Values from experiment

By experiment, one obtains for F2 (solid, solid at melting point, 53.48 K) a density of 1.78 g/cm³.
By experiment, one obtains for Pb9As4S15 (gratonite, rhombohedral, calculated from X-ray cell) a density of 6.18 g/cm³.
Measurements on K2PbBrGa7S12 (orthorhombic, calculated from X-ray cell) yield a density of 3.679 g/cm³.
By experiment, one obtains for Np (298 K) a density of 20.5 g/cm³.
Measurements on Co(BF4)2(H2O)6 (printed as specific gravity) yield a density of 2.081 g/cm³.
Measurements on Pb6Sb2Bi6Se18 (orthorhombic) yield a density of 7.41 g/cm³.
Measurements on FeAsS (arsenopyrite, typical value for natural mineral) yield a density of 6.07 g/cm³.
By experiment, one obtains for Fe2(SO4)3 (rhombohedral, 298 K) a density of 3.1 g/cm³.